{"formula": "TiO2 (film, N-S co-doped sol-gel, iron-oxide contaminated, on hydroxylated stainless steel, diffuse reflectance)", "source": "experimental", "optical gap [eV]": 2.89}